Experiments find that Au (298 K) has an elastic constant C44 of 42 GPa.

Experiment gives CoSi2 (film, 660 Å film on Si(100), fitted, 298 K) an elastic constant C44 of 78 GPa.

Experiment gives NaBi(MoO4)2 (I41/a, scheelite type) an elastic constant C44 of 26 GPa.

Experiment gives CuCl (F-43m, cubic ZnS structure) an elastic constant C44 of 16 GPa.

Experiment gives V (Im-3m, bcc, adiabatic, 300 K) an elastic constant C44 of 44 GPa.

Experiments find that Si3N4 (amorphous, film, isotropic PECVD film, 102 nm thick, density 2.8 g/cm3) has an elastic constant C44 of 92 GPa.

Experiment gives K2Pt(CN)4Br0.3(H2O)3 (first sound, protonated, tetragonal, 290 K) an elastic constant C44 of 5.4 GPa.

Experiment gives Al70Pd20Mn10 (icosahedral quasicrystal, 298 K) an elastic constant C44 of 72 GPa.